Experimental results

| composition | bond length [Å], lab-measured |
|---|---|
| KHSO4 (S-OH bond, to hydroxyl oxygen, for S-O) | 1.57 |
| Ca4(Si3O9)(OH)2 (foshagite, average over silicate tetrahedra, refined structure, for Si-O) | 1.599 |
| RuO2 (P42/mnm, rutile, four equatorial bonds of octahedron, for Ru-O) | 1.984 |
| ZnLa (Pm-3m, CsCl type, for Zn-La) | 3.25 |